Measured properties

formula, source, effective paramagnetic moment [μB]
"(Au0.95Pd0.05)2Mn (polycrystal, for Mn)", experimental, 4.2